Experimental results

Researchers measured Be (for He, 873 to 1173 K) and found that its diffusion prefactor D0 is 0.031 cm²/s. When Fe (Im-3m, alpha, for S, 1023 to 1173 K) is measured, the diffusion prefactor D0 is 1.68 cm²/s. Researchers measured CoO (oxygen pressure 1 atm, for Co, 1073 to 1623 K) and found that its diffusion prefactor D0 is 0.00215 cm²/s. When Bi2Te3 (imperfect crystals, for Sb, along c, 533 to 773 K) is measured, the diffusion prefactor D0 is 0.00043 cm²/s.